Laboratory data

Task: give the experimental result for CdS (P63mc, wurtzite, to NaCl structure).
Answer: transition pressure 25 kbar